Experiments find that Co1.8Zn0.2TiO4 (Fd-3m, spinel, ferrimagnetic) has a Curie temperature of 45 K.
Experiment gives FePd (P4/mmm, L1_0) a Curie temperature of 750 K.
Experiment gives Fe56Co7Ni7Zr2Nb8B20 (amorphous) a Curie temperature of 508 K.
Experiments find that UCoGe (approximate value) has a Curie temperature of 2.5 K.
Experiment gives Fe (monolayer, one atomic layer on W(110), for Fe) a Curie temperature of 223 K.
Experiments find that ErMn12 (I4/mmm, ThMn12 type, ordering of lanthanide moments only; Mn orders antiferromagnetically at higher temperature) has a Curie temperature of 1.9 K.
Experiments find that PtCo has a Curie temperature of 753 K.
Experiment gives Ga0.92Mn0.08As (ZnSe type) a Curie temperature of 170 K.
Experiment gives Ni96.4Co0.5Sn3.0 (polycrystal) a Curie temperature of 537 K.
Experiments find that Ni (fcc) has a Curie temperature of 632 K.
Experiment gives Co0.9259Rh0.0741 (Fm-3m, fcc) a Curie temperature of 1277 K.
Experiment gives LaBiMn1.5Ni0.5O6 (disordered perovskite) a Curie temperature of 75 K.
Experiment gives Tb (P63/mmc, hcp, transition to helical antiferromagnet) a Curie temperature of 218 K.
Experiments find that YFe2 has a Curie temperature of 570 K.
Experiments find that Fe3P0.7B0.3 has a Curie temperature of 758 K.
Experiment gives Ba4Zn1.6Co0.4Fe36O60 (U-type) a Curie temperature of 673 K.